composition	melting point (lab-measured) [°C]
Nb2O5 (α, monoclinic)	1491
CaF2	1417